Values from experiment

Q: What vacancy migration energy has been measured for Pt (for Pt)?
A: 1.4 eV.

Task: give the experimental result for NaCl (for Na).
Answer: vacancy migration energy 0.67 eV

Task: give the experimental result for NaCl (sulphide-doped crystals, for Cl).
Answer: vacancy migration energy 1.2 eV

Q: What vacancy migration energy has been measured for Al (monovacancy, diffusion activation energy minus formation energy)?
A: 0.55 eV.

Task: give the experimental result for KCl (for K).
Answer: vacancy migration energy 0.7 eV

Q: What vacancy migration energy has been measured for Fe (Im-3m, α (bcc), paramagnetic)?
A: 0.65 eV.